{"formula": "ZnS (approximate value, optical and electrical)", "source": "experimental", "band gap [eV]": 3.6}
{"formula": "CuGaSe2 (I-42d, film, chalcopyrite, solar cell absorber)", "source": "experimental", "band gap [eV]": 1.7}